{"formula": "AgI (β (hexagonal), constant electric field, 298 K)", "source": "measured", "elastic constant C44 [GPa]": 3.73}
{"formula": "RbC24 (stage-2 graphite intercalation compound, 295 K)", "source": "measured", "elastic constant C44 [GPa]": 0.44}
{"formula": "CdTe", "source": "measured", "elastic constant C44 [GPa]": 19.9}
{"formula": "MgAl7O11.5 (Fd-3m, spinel, 298 K)", "source": "measured", "elastic constant C44 [GPa]": 158.6}